By experiment, one obtains for BeB2 (ceramic, contains a small amount of Be2B, sample density 2.25 g/cm3) a bulk modulus of 163 GPa.
Measurements on Rb yield a bulk modulus of 3 GPa.
Measurements on Ag (500 K) yield a bulk modulus of 99 GPa.
By experiment, one obtains for Al2O3 (ceramic, high purity) a bulk modulus of 257 GPa.
Measurements on NaAlSi3O8 (albite) yield a bulk modulus of 57 GPa.
By experiment, one obtains for PbS (Fm-3m, galena, adiabatic, 298 K) a bulk modulus of 58.6 GPa.
By experiment, one obtains for Mg1.84Fe0.16SiO4 (Fd-3m, ringwoodite, adiabatic) a bulk modulus of 188 GPa.
By experiment, one obtains for ZnS (F-43m, B3, 10 µm grains, Birch-Murnaghan fit, 0 to 9 GPa) a bulk modulus of 68 GPa.